Measured properties

- Hf (polycrystal, iodide-process metal): Vickers hardness (measured) 150 kgf/mm²